Reported measurements

compound & method & formation enthalpy [kJ/mol] \\
\hline
KAlSiO4 (kaliophilite, 298.15 K) & experiment & -2124.7 \\